Laboratory data

Researchers measured SiO2 (low quartz, trigonal) and found that its unit cell is a = 4.91 Å, c = 5.4 Å.

When Cd1.5In3Se3Te3 (F-43m, polycrystal, sphalerite) is measured, the unit cell is a = 6.03 Å.

Researchers measured LaRh2Sn4 and found that its unit cell is a = 18.692 Å, b = 4.536 Å, c = 7.259 Å.

When TiAl (P4/mmm, γ, CuAu type) is measured, the unit cell is c = 4.07 Å.

Researchers measured FeS2 (marcasite) and found that its unit cell is a = 4.443 Å, b = 5.423 Å, c = 3.388 Å.

When Pb9Sb8S21 (semseyite) is measured, the unit cell is a = 13.603 Å.

When Pb3Sb2S6 (orthorhombic) is measured, the unit cell is b = 23.98 Å.

Researchers measured Ag2S (Im-3m, argentite, high-temperature cubic polymorph) and found that its unit cell is a = 4.89 Å.

When Pr1.11Fe4B4 (Fe-B sublattice subcell of composite structure, 298 K) is measured, the unit cell is c = 3.906 Å.

When Ti (hexagonal) is measured, the unit cell is a = 2.951 Å, c = 4.679 Å.

When K2BaSnTe4 (cubic) is measured, the unit cell is a = 8.393 Å.

When (NH4)2NaAlF6 (Fm-3m, cubic elpasolite) is measured, the unit cell is a = 8.337 Å.